[experimental] ZnTe (at 520 nm): refractive index = 3.2
[experimental] YVO4 (at 1079.5 nm, in the basal plane): refractive index = 2
[experimental] Mg3Mn3B2O10 (at 589 nm, pinakiolite, natural mineral, least principal value): refractive index = 1.9
[experimental] Al2O3 (film, at 2500 nm, indicative, varies with preparation): refractive index = 1.6
[experimental] CdS (film, at 7000 nm): refractive index = 2.3
[experimental] K0.95Li0.05Ta0.31Nb0.69O3 (at 633 nm, tetragonal, in the basal plane, 298 K): refractive index = 2.3
[experimental] CaSi2O4(OH)2(H2O) (at 589 nm, okenite, variable between samples, greatest principal value): refractive index = 1.5
[experimental] Eu (at 633 nm): refractive index = 1.1
[experimental] Ca3(AsO4)2(H2O)9 (at 589 nm, machatschkiite, along c): refractive index = 1.6
[experimental] NaCa2Al5Si13O36(H2O)14 (at 589 nm, stilbite, greatest principal value): refractive index = 1.5
[experimental] Na2Cu(SO4)2(H2O)2 (at 589 nm, middle principal value): refractive index = 1.6
[experimental] Ca (at 563.18 nm): refractive index = 0.6
[experimental] Al2O3 (R-3c, at 700 nm, corundum, ruby, 0.05-1 wt% Cr2O3 doped, in the basal plane): refractive index = 1.8
[experimental] NiPu(NO3)6(H2O)8 (at 589 nm, least principal value): refractive index = 1.6
[experimental] Si (at 633 nm): refractive index = 3.9
[experimental] ZnSiF6(H2O)6 (at 589 nm, hexagonal, in the basal plane): refractive index = 1.4